- BF3: melting point (measured) -127 °C
- Al6Si2O13 (Pbam, mullite, incongruent): melting point (measured) 1828 °C